## CaCO3 (Pnma, aragonite, calculated from unit cell)
Experimental results
density: 2.93 g/cm³

## UAsSe (P4/nmm, PbFCl type)
Experimental results
density: 9.831 g/cm³

## U3O7 (β)
Experimental results
density: 11.39 g/cm³

## PbS
Experimental results
density: 7.55 g/cm³

## CoAs3 (cubic, 298 K)
Experimental results
density: 6.84 g/cm³

## YB66 (Fm-3c, 303 K)
Experimental results
density: 2.5195 g/cm³

## K2S2O8 (293 K)
Experimental results
density: 2.477 g/cm³

## Al7BSi3O18 (dumortierite)
Experimental results
density: 3.3 g/cm³

## Cu2O (Pn-3m, cuprite, specific gravity, rounded)
Experimental results
density: 6 g/cm³

## Ca5(PO4)3F
Experimental results
density: 3.19 g/cm³

## SiO2 (P41212, α-cristobalite, 303 K)
Experimental results
density: 2.333 g/cm³

## Zn3(PO4)2(H2O)4 (Pnma, hopeite)
Experimental results
density: 3.05 g/cm³

## Cr2B
Experimental results
density: 6.53 g/cm³

## CaAl2(OH)2Si2Al2O10 (C2/c, margarite 2M1)
Experimental results
density: 3.1 g/cm³

## BaSO4 (298 K)
Experimental results
density: 4.48 g/cm³

## Zr (iodide zirconium, >99.5% Zr, vacuum annealed)
Experimental results
density: 6.45 g/cm³

## Fe3N
Experimental results
density: 7.353 g/cm³

## K2S5O6(H2O)1.5
Experimental results
density: 2.113 g/cm³

## K2Al2Si2O8
Experimental results
density: 2.6 g/cm³

## MoB (α)
Experimental results
density: 8.8 g/cm³

## TaAl3
Experimental results
density: 6.9 g/cm³

## Ti2O3 (corundum type, 298 K)
Experimental results
density: 4.486 g/cm³

## Tl2LiGdCl6 (10% Ce-doped)
Experimental results
density: 4.75 g/cm³

## Ba2Mn2Fe12O22 (Y-type hexagonal ferrite)
Experimental results
density: 5.38 g/cm³